formula & method & unit cell \\
\hline
Pb2SO5 (lanarkite) & experiment & b = 5.696 Å \\
CuV2S4 (Fd-3m, powder, cubic normal spinel, 150 K) & experiment & a = 9.82 Å \\
Ca(Mn0.5Re0.5)O3 (perovskite type, orthorhombic) & experiment & b = 7.82 Å \\
Rb0.27MoO3 & experiment & a = 7.321 Å, c = 7.683 Å \\
ZnTe (F-43m, zincblende) & experiment & a = 6.102 Å \\
Mn3In (D8_3) & experiment & a = 9.453 Å \\
Zr3Ge (P42/n, Ti3P type) & experiment & a = 11.08 Å, c = 5.48 Å \\
Er6NiGe2S14 (hexagonal) & experiment & a = 9.59 Å, c = 5.857 Å \\
Ca6Al2(SO4)3(OH)12(H2O)25 (P-31c, ettringite) & experiment & a = 11.1 Å \\
Ni49.4Mn26.2Ga20.7Cu3.7 (polycrystal, 7M martensite, as-spun fibre, 298 K) & experiment & a = 4.25 Å, b = 5.52 Å, c = 42.22 Å \\
HfB2 (hexagonal, given as Burgers vector equal to a) & experiment & a = 3.14 Å \\
Cs7K5Al12Si12O48 (Pm-3m, zeolite A, dehydrated) & experiment & a = 12.266 Å \\
In2O3 (film, doped, 0.5 at.% Eu/In in spray solution) & experiment & a = 10.131 Å \\
NH4Cl (Pm-3m, CsCl type, 299 K) & experiment & a = 3.876 Å \\
Mn2P (P-62m, Fe2P type) & experiment & a = 6.081 Å, c = 3.46 Å \\
BaPuO3 (perovskite type) & experiment & a = 4.39 Å \\